Cu2BaSnSe4 is known to have a band gap of 1.72 eV.

Another example is RbCuTeS3, with a band gap of 1.95 eV.

It takes 1.38 eV to lift an electron across the band gap of CuCo2O4.

The band gap in Ag3CuS2 amounts to 1.05 eV.